Values from experiment

PbSe (Fm-3m, cubic, longitudinal) | lab-measured | hole mass 0.068 m_e
CoSb3 (Im-3, skutterudite, unfilled) | lab-measured | hole mass 0.28 m_e
PbSe (L valleys [111], band curvature mass, transverse, 298 K) | lab-measured | hole mass 0.047 m_e
PbTe (longitudinal, 298 K) | lab-measured | hole mass 0.27 m_e